Table 3. Band gap of some solids
Material	$E_g$ (eV)
NbPRh	0
NbPS	0
Ti70Nb30	0
NbS2Cl2	1.89